Laboratory data

[measured] Bi (bulk value, not surface): Debye temperature = 116 K
[measured] HgSe (F-43m, sphalerite): Debye temperature = 137.2 K
[measured] FeSb2: Debye temperature = 327 K
[measured] Al (fit of Debye model to heat capacity, calorimetric): Debye temperature = 398 K
[measured] CdS: Debye temperature = 215 K
[measured] Cr (calorimetric): Debye temperature = 600 K
[measured] Tl (fitted to heat capacity near half the Dulong-Petit value, calorimetric): Debye temperature = 96 K
[measured] Zn (from low-temperature T^3 heat capacity, calorimetric): Debye temperature = 310 K
[measured] Ag (from elastic constants, elastic): Debye temperature = 227.9 K
[measured] Fe (bcc (α), 298 K): Debye temperature = 373 K
[measured] Gd (at T about half the Debye temperature, calorimetric): Debye temperature = 160 K
[measured] Ne (Fm-3m, fcc): Debye temperature = 75 K